Measured properties

formula & method & spontaneous polarisation [μC/cm²] \\
\hline
RbFe(MoO4)2 (P-3m1, approximate maximum, spin-spiral induced) & experiment & 0.0005 \\
Li(N2H5)SO4 (along c, 298 K) & experiment & 0.3 \\